{"formula": "YNbO4 (powder, M (monoclinic fergusonite), doped with 5 mol% Eu3+ and Tb3+)", "source": "experimental", "unit cell": "a = 7.617 Å, b = 10.95 Å, c = 5.298 Å"}
{"formula": "Cu26Nb2Ge5.5S32 (ceramic, cubic, hot-pressed at 750 C, nominal composition)", "source": "experimental", "unit cell": "a = 10.705 Å"}
{"formula": "Sm2O3 (I213, bixbyite)", "source": "experimental", "unit cell": "a = 10.93 Å"}
{"formula": "CeNi12B6 (298 K)", "source": "experimental", "unit cell": "a = 9.63 Å"}
{"formula": "ReAl4 (triclinic)", "source": "experimental", "unit cell": "a = 9.13 Å, b = 13.8 Å, c = 5.16 Å"}
{"formula": "Y2Ru3Ge5 (U2Co3Si5 type)", "source": "experimental", "unit cell": "a = 9.808 Å, b = 12.43 Å, c = 5.735 Å"}
{"formula": "Nb5Si3 (I4/mcm, W5Si3 type)", "source": "experimental", "unit cell": "a = 10.018 Å, c = 5.072 Å"}
{"formula": "Cs2Zn3S4 (Cs2Mn3S4 type)", "source": "experimental", "unit cell": "a = 5.823 Å, b = 11.283 Å, c = 13.935 Å"}
{"formula": "W18O49 (monoclinic γ)", "source": "experimental", "unit cell": "a = 18.32 Å, b = 3.79 Å"}
{"formula": "Pb9Sb8S21 (semseyite, monoclinic)", "source": "experimental", "unit cell": "c = 24.435 Å"}
{"formula": "TiP (P63/mmc, AsTi type)", "source": "experimental", "unit cell": "a = 3.48 Å"}
{"formula": "ThB6 (cubic)", "source": "experimental", "unit cell": "a = 4.11 Å"}
{"formula": "Ba(La0.5Pa0.5)O3 ((NH4)3FeF6 type ordered perovskite)", "source": "experimental", "unit cell": "a = 8.885 Å"}
{"formula": "HCl (cubic, molecular centres on fcc sites, above 98 K)", "source": "experimental", "unit cell": "a = 5.47 Å"}
{"formula": "MnO2 (α)", "source": "experimental", "unit cell": "a = 9.788 Å, c = 2.865 Å"}
{"formula": "Rh5Ge3 (orthorhombic)", "source": "experimental", "unit cell": "a = 5.42 Å, b = 10.32 Å, c = 3.96 Å"}